composition & method & reflectance [%] \\
\hline
Cu2S (chalcocite, white light (3050 K source), relative to pyrite 54.5%, 298 K) & experiment & 32.2 \\
Au ((110) face, at 563.5 nm, electropolished) & experiment & 88 \\
Hg3(CO3)(OH)(H2O)2 (Pbca, at 400 nm, peterbaylissite, R1, lower-reflectance polarisation) & experiment & 12 \\
Al (at 1600 nm, polished surface, 805 K) & experiment & 87.4 \\
FeTe2 (Pnnm, at 400 nm, frohbergite, R1, lower of bireflectance pair) & experiment & 56.7 \\
Ag3Mn2Pb4Sb7As4S24 (P21/c, at 471.1 nm, oyonite, Rmin of bireflectant section) & experiment & 33.9 \\
CaF2 (fluorite, visible light) & experiment & 3 \\
SiO2 (at 8900 nm, quartz, reststrahlen peak maximum, 298 K) & experiment & 92 \\